Measured properties

Researchers measured Zr0.942Y0.058O1.971 (ceramic, 3 mol% Y2O3, 298 K) and found that its heat capacity is 59 J/(mol K).
Researchers measured Er (P63/mmc, hcp, 298 K) and found that its heat capacity is 28 J/(mol K).